Experiment gives K2MnF6 (powder, trigonal) a unit cell of a = 5.71 Å, c = 4.65 Å. Experiments find that HgIn2Se4 (tetragonal) has a unit cell of a = 5.752 Å. Experiments find that Al5(PO4)(SO4)(OH)10(H2O)8 (hotsonite, triclinic) has a unit cell of b = 11.658 Å. Experiments find that Nb0.76Sn0.24 (Pm-3n, A15) has a unit cell of a = 5.291 Å.